[lab-measured] Ba (for H, 473 to 893 K): activation energy of diffusion = 4.54 kcal/mol
[lab-measured] ZnSb (for Sb, 588 to 673 K): activation energy of diffusion = 4.62 kcal/mol
[lab-measured] KAlSi3O8 (adularia, Or98 composition, for O, 623 to 973 K): activation energy of diffusion = 25.6 kcal/mol
[lab-measured] Au0.94Ag0.06 (110Ag tracer, for Ag, 933 to 1234 K): activation energy of diffusion = 40.26 kcal/mol